Experimental results

S (293 K) by measurement -> linear thermal expansion coefficient 70 10⁻⁶/K
Cu2V2O7 (α, orthorhombic, 298 to 470 K) by measurement -> linear thermal expansion coefficient -5.8 10⁻⁶/K
(Mn0.96Fe0.04)3(Zn0.5Ge0.5)N (antiperovskite, within negative-expansion window at magnetic transition) by measurement -> linear thermal expansion coefficient -25 10⁻⁶/K
U (orthorhombic, along b) by measurement -> linear thermal expansion coefficient -0.2 10⁻⁶/K